Experimental results

Experiment gives Mg2SiO4 (polycrystal, orthorhombic, isotropic average from single-crystal data, 293 K) a shear modulus of 81 GPa.
Experiment gives Mg (polycrystal, drawn, annealed) a shear modulus of 16.2 GPa.
Experiments find that Ag has a shear modulus of 27.1 GPa.
Experiments find that TaC0.994 (ceramic, hot-pressed, 15% porosity, adjusted to zero porosity, 298 K) has a shear modulus of 214 GPa.
Experiment gives Th (average of experimental values, 298 K) a shear modulus of 27.69 GPa.
Experiments find that Fe (polycrystal, Armco iron, commercial purity) has a shear modulus of 81.4 GPa.
Experiments find that Fe (bcc) has a shear modulus of 84.8 GPa.
Experiments find that Ge2Se3 (amorphous, glass, listed for glass transition range) has a shear modulus of 8.86 GPa.
Experiment gives BaTiO3 (polycrystal, tetragonal, 293 K) a shear modulus of 67 GPa.
Experiment gives Fe2SiO4 (isotropic average, 700 K) a shear modulus of 47.4 GPa.
Experiments find that Zn (maximum over crystal directions, 298 K) has a shear modulus of 48.7 GPa.
Experiment gives Al (Fm-3m, fcc, commercial purity, 99.5%) a shear modulus of 26.25 GPa.
Experiment gives Al2O3 (ceramic, commercial grade AD-995, 298 K) a shear modulus of 152 GPa.
Experiments find that Sb (293 K) has a shear modulus of 27.5 GPa.
Experiment gives CdSe (polycrystal, 298 K) a shear modulus of 15 GPa.
Experiments find that Al (single-crystal modulus for specimen axis along the given direction, along [100]) has a shear modulus of 28.44 GPa.